{"formula": "InSb (lightly doped, 300 K)", "source": "experimental", "electron mobility [cm²/(V s)]": 80000}
{"formula": "C24K (average carrier mobility, donor graphite intercalation compound, in the basal plane, 77 K)", "source": "experimental", "electron mobility [cm²/(V s)]": 1800}
{"formula": "Ga2O3 (amorphous, film, 1e+14 carriers per cm³, semiconducting off-stoichiometric Ga2Ox, tuned oxygen pressure, Hall)", "source": "experimental", "electron mobility [cm²/(V s)]": 8}
{"formula": "In2O3 (film, 7e+20 carriers per cm³, Sn-doped, rf-sputtered in Ar at 550 C)", "source": "experimental", "electron mobility [cm²/(V s)]": 38}
{"formula": "GaN (film, undoped n-type, GaN buffer on sapphire, Hall, 70 K)", "source": "experimental", "electron mobility [cm²/(V s)]": 3000}
{"formula": "GaN (film, 5e+15 carriers per cm³, undoped n-type, GaN buffer on sapphire, Hall, 77 K)", "source": "experimental", "electron mobility [cm²/(V s)]": 1500}
{"formula": "GaAs (F-43m, zinc blende, intrinsic or lightly doped, 300 K)", "source": "experimental", "electron mobility [cm²/(V s)]": 8500}
{"formula": "Ga0.47In0.53As (film, 3.2e+14 carriers per cm³, n-type, undoped LPE layer, 77 K)", "source": "experimental", "electron mobility [cm²/(V s)]": 70000}
{"formula": "GaN (F-43m, film, 5e+19 carriers per cm³, zincblende, n-type, Si-doped, MBE-grown, Hall, 298 K)", "source": "experimental", "electron mobility [cm²/(V s)]": 75}
{"formula": "CdSe (intrinsic, 298 K)", "source": "experimental", "electron mobility [cm²/(V s)]": 800}
{"formula": "ZnO (film, 4e+19 carriers per cm³, Ga-doped, magnetron sputtered film)", "source": "experimental", "electron mobility [cm²/(V s)]": 3.7}
{"formula": "InP (film, 4.8e+16 carriers per cm³, n-type epitaxial layer, not intentionally doped, Hall, 77 K)", "source": "experimental", "electron mobility [cm²/(V s)]": 3720}
{"formula": "SiC (1e+16 carriers per cm³, 4H, n-type, carriers field is donor concentration, along c)", "source": "experimental", "electron mobility [cm²/(V s)]": 900}
{"formula": "GaAs (semi-insulating, Cr-doped, Hall, 296 K)", "source": "experimental", "electron mobility [cm²/(V s)]": 4200}
{"formula": "Pb0.846Ag0.004Sn0.15Se (Fm-3m, 2.1e+19 carriers per cm³, rock-salt, n-type, Sb-doped, Ag counter-doped, Hall, 298 K)", "source": "experimental", "electron mobility [cm²/(V s)]": 473}
{"formula": "SiC (4H, bulk drift layer, along c)", "source": "experimental", "electron mobility [cm²/(V s)]": 600}
{"formula": "InP (film, 8.8e+13 carriers per cm³, vapour-phase epitaxy, 77 K)", "source": "experimental", "electron mobility [cm²/(V s)]": 121050}
{"formula": "CdS (3.1e+18 carriers per cm³, n-type, Ga-doped, Hall, 298 K)", "source": "experimental", "electron mobility [cm²/(V s)]": 228}
{"formula": "In2O3 (Ia-3, bixbyite, n-type, gas-phase grown, maximum observed, Hall, 298 K)", "source": "experimental", "electron mobility [cm²/(V s)]": 110}
{"formula": "Si (1e+17 carriers per cm³, n-type, donor-doped 1e17 cm-3, read from graph, drift, 300 K)", "source": "experimental", "electron mobility [cm²/(V s)]": 800}
{"formula": "ZnO (P63mc, film, 1.3e+20 carriers per cm³, wurtzite, Al-doped)", "source": "experimental", "electron mobility [cm²/(V s)]": 23.8}
{"formula": "GaAs (1.6e+17 carriers per cm³, n-type, Cr-doped, neutron transmutation doped, annealed 800 C, Hall, 300 K)", "source": "experimental", "electron mobility [cm²/(V s)]": 2970}
{"formula": "InAs (film, 2e+16 carriers per cm³, undoped n-type, MBE layer 6-10 um thick on GaAs, Hall, 300 K)", "source": "experimental", "electron mobility [cm²/(V s)]": 23000}
{"formula": "GaAs (5.6e+18 carriers per cm³, n-type, Te-doped, Hall, 77 K)", "source": "experimental", "electron mobility [cm²/(V s)]": 1858}